Values from experiment

According to lab measurements, GeSbInTe4 (trigonal) has a unit cell of a = 4.213 Å, c = 41.035 Å.